Experiment gives Ce0.9La0.1Ru2Si2 a Néel temperature of 4 K.
Experiment gives Ca2GaMnO5 (Pnma, brownmillerite) a Néel temperature of 160 K.
Experiments find that Ho2(HoSb)O7 (pyrochlore, approximate, complex non-collinear order) has a Néel temperature of 2 K.
Experiment gives Er (to c-axis modulated structure) a Néel temperature of 80 K.
Experiments find that Nd0.5Sr0.5MnO3 (ferromagnetic metal to CE-type antiferromagnet on cooling, concomitant with charge/orbital ordering) has a Néel temperature of 160 K.
Experiments find that HoRh2Si2 (I4/mmm, ThCr2Si2 type, c-axis moment component orders; further transitions at lower temperature) has a Néel temperature of 29.5 K.
Experiments find that CeCu5Au has a Néel temperature of 2.2 K.
Experiment gives Nd (ordering on hexagonal sites) a Néel temperature of 19.2 K.
Experiments find that CrSb (P63/mmc, NiAs type, approximate, broad susceptibility peak) has a Néel temperature of 700 K.
Experiment gives CeAl a Néel temperature of 9 K.
Experiment gives UN1.73 (magnetic ordering) a Néel temperature of 33 K.
Experiments find that Mn3GaN0.66 (perovskite, on cooling, first-order transition) has a Néel temperature of 494 K.
Experiments find that La2LiOsO6 (P21/c, double perovskite) has a Néel temperature of 30 K.
Experiment gives Mn0.5V0.5Te (P63/mmc, NiAs type) a Néel temperature of 205 K.
Experiment gives CuF2(H2O)2 (C2/m) a Néel temperature of 11 K.
Experiment gives CsVCl3 (P63/mmc, CsNiCl3 type) a Néel temperature of 13.3 K.
Experiment gives YbBe13 (Fm-3c, NaZn13 type) a Néel temperature of 1.28 K.
Experiment gives EuTiO3 a Néel temperature of 5 K.
Experiment gives MnCl2 (approximate, susceptibility anomaly) a Néel temperature of 2 K.
Experiments find that DyCu0.6Zn0.4 has a Néel temperature of 45 K.
Experiments find that NiBr2(H2O)2 (upper of two transitions; second at 5.79 K) has a Néel temperature of 6.23 K.
Experiment gives NaFeAs (spin density wave order) a Néel temperature of 43 K.
Experiments find that Mn0.66V0.31O (Fm-3m, NaCl type, defective oxygen sublattice) has a Néel temperature of 170 K.
Experiments find that CePd2Si2 has a Néel temperature of 10.2 K.
Experiment gives Eu(Pd0.8Au0.2)2Si2 a Néel temperature of 32 K.
Experiment gives CeAs (Fm-3m, NaCl type) a Néel temperature of 7.5 K.
Experiments find that BiFeO3 (perovskite) has a Néel temperature of 673 K.
Experiment gives Ho (helical order) a Néel temperature of 130 K.
Experiments find that Gd2Sn2O7 (Fd-3m, pyrochlore, approximate) has a Néel temperature of 1 K.
Experiment gives TbH2 a Néel temperature of 16 K.
Experiment gives CoO (Fm-3m, CoO(I), NaCl structure) a Néel temperature of 288 K.
Experiments find that CuB2O4 (I-42d, Cu(4b) subsystem, commensurate order; incommensurate helical below about 8 K) has a Néel temperature of 21 K.